Measured properties

Sr8Ga16Ge30 (type-I clathrate, mean over the investigated range above room temperature) was studied experimentally, and its linear thermal expansion coefficient equals 14 10⁻⁶/K. BaZr0.7Pr0.1Y0.16Zn0.04O3 (ceramic, perovskite, oxygen-deficient, O content 3-delta, 298 to 1273 K) was studied experimentally, and its linear thermal expansion coefficient equals 9.2 10⁻⁶/K. As measured, GaN (hexagonal, along c) is found to have a linear thermal expansion coefficient of 3.2 10⁻⁶/K. As measured, Be2SiO4 (R-3, phenakite, mean up to 690 C, along c) is found to have a linear thermal expansion coefficient of 6.4 10⁻⁶/K.